Laboratory data

According to lab measurements, AlCl3(H2O)6 (298.15 K) has a heat capacity of 296.3 J/(mol K).